Reported measurements

- ReB2: Vickers hardness (experimental) 22 GPa
- Cr2AlC (polycrystal, 211 MAX phase, 10 N load): Vickers hardness (experimental) 5.5 GPa
- Ti50Zr10Cu40 (amorphous): Vickers hardness (experimental) 4.7 GPa
- Ti (film, arc-sprayed coating, deposited in argon): Vickers hardness (experimental) 3 GPa
- LiF (ceramic, transparent ceramic): Vickers hardness (experimental) 1.4 GPa
- Fe3C: Vickers hardness (experimental) 8 GPa
- ZrC (ceramic, about 98% dense, residual pores and carbon inclusions): Vickers hardness (experimental) 18 GPa
- Al2O3: Vickers hardness (experimental) 22 GPa
- TiC0.94 (Fm-3m, (100) face, B1, before annealing, load 0.1-0.2 kg): Vickers hardness (experimental) 24 GPa
- Al (Fm-3m, soft annealed): Vickers hardness (experimental) 0.2 GPa
- Si3N4 (Fd-3m, spinel): Vickers hardness (experimental) 43 GPa
- Si (silicon phase in silicon-infiltrated SiC): Vickers hardness (experimental) 12 GPa
- Ce0.9Sm0.1O1.95 (ceramic, about 98% dense, 20 N load, citric-acid-fuel powder): Vickers hardness (experimental) 7.6 GPa
- NbB2: Vickers hardness (experimental) 25 GPa
- CuAl (polycrystal, η, 49 N load): Vickers hardness (experimental) 6.3 GPa
- Zr2SC (polycrystal, 211 MAX phase, load 200 N, grain size 10 um): Vickers hardness (experimental) 6.5 GPa
- V3Si (Pm-3n, A15): Vickers hardness (experimental) 11 GPa
- BN (F-43m, (001) face, cubic, 1.96 N load, corrected for indenter elastic deformation, along <100>): Vickers hardness (experimental) 49 GPa
- CoCrFeNi (film, fcc, HVOF thermally sprayed coating, 300 g load): Vickers hardness (experimental) 4.5 GPa
- TiO2: Vickers hardness (experimental) 11 GPa
- Si (Fd-3m, diamond cubic, 1073 K): Vickers hardness (experimental) 1 GPa
- TiN (ceramic, grain size 1500 nm, 95% dense): Vickers hardness (experimental) 18 GPa
- SiC (approximate value): Vickers hardness (experimental) 28 GPa
- (ZrO2)0.98(Y2O3)0.02 (ceramic, tetragonal, coated starting powder): Vickers hardness (experimental) 13 GPa
- FeSiBe3 (Φ, phase has wide composition range): Vickers hardness (experimental) 15 GPa
- Al2O3 (ceramic, 99.8% pure, density 3.94 g/cm3): Vickers hardness (experimental) 17 GPa
- Mo2C (β, hexagonal): Vickers hardness (experimental) 15 GPa
- Al2O3 (ceramic, grain size 3.05 um, >99% dense): Vickers hardness (experimental) 20 GPa
- ZrB2 (ceramic, over 98% dense, 298 K): Vickers hardness (experimental) 15 GPa
- Si3N4 (ceramic, commercial sintered ceramic, HV 0.2): Vickers hardness (experimental) 15 GPa
- SiC (ceramic, 2.2 wt% Al4C3 additive, hot pressed 2000 C, mixed polytypes): Vickers hardness (experimental) 23 GPa
- SiO2 (amorphous, load 981 mN): Vickers hardness (experimental) 7.5 GPa